Values from experiment

Experiments find that UBi (tetragonal) has a unit cell of a = 11.12 Å, c = 10.55 Å.